Measured properties

[lab-measured] LiIO3 (α): piezoelectric coefficient d31 = 3.5 pC/N
[lab-measured] LiNbO3 (trigonal, 298 K): piezoelectric coefficient d31 = -1 pC/N